Values from experiment

NbO2 (tetragonal) by measurement -> melting point 2188 K
SF6 by measurement -> melting point 222.5 K
Rb by measurement -> melting point 311.5 K
NaF by measurement -> melting point 1267 K
Dy2Si2O7 (incongruent) by measurement -> melting point 1995 K
CdKP3O9 by measurement -> melting point 1021 K
NaF by measurement -> melting point 1253 K
CuTlSe2 (I-42d, chalcopyrite, listed for low-temperature form) by measurement -> melting point 680 K
H3PO2 by measurement -> melting point 299.5 K
CdSe by measurement -> melting point 1512 K
BaCl2 (β) by measurement -> melting point 1245 K
Np by measurement -> melting point 917.15 K
NaOH by measurement -> melting point 595 K
Ne (fcc) by measurement -> melting point 24.7 K
Ta2O5 (orthorhombic) by measurement -> melting point 2155 K
CsOH by measurement -> melting point 619 K